KO2 (tetragonal) | lab-measured | standard entropy 117 J/(mol K)
P (red, 298 K) | lab-measured | standard entropy 22.9 J/(mol K)
AlAs (298.15 K) | lab-measured | standard entropy 60.25 J/(mol K)
Dy (298.15 K) | lab-measured | standard entropy 74.77 J/(mol K)
Ca2SiO4(H2O)1.17 (298 K) | lab-measured | standard entropy 160.7 J/(mol K)
FeS (pyrrhotite, 298 K) | lab-measured | standard entropy 60.3 J/(mol K)
Ca (298.15 K) | lab-measured | standard entropy 41.2 J/(mol K)
AgSCN (298 K) | lab-measured | standard entropy 131 J/(mol K)
TeCl4 (298.15 K) | lab-measured | standard entropy 200.8 J/(mol K)
CsCl (298 K) | lab-measured | standard entropy 101.17 J/(mol K)
MnBr2 (hexagonal) | lab-measured | standard entropy 138 J/(mol K)
Ca10(PO4)6F2 (fluorapatite, natural, 298 K) | lab-measured | standard entropy 775.7 J/(mol K)
Mg2SiO4 (α, 300 K) | lab-measured | standard entropy 94.85 J/(mol K)
NH4H2PO4 (I-42d, H2_2 tetragonal, 298 K) | lab-measured | standard entropy 151.9 J/(mol K)
Nb2O5 (powder, 298.15 K) | lab-measured | standard entropy 137.3 J/(mol K)
PbCl2 (298 K) | lab-measured | standard entropy 136.2 J/(mol K)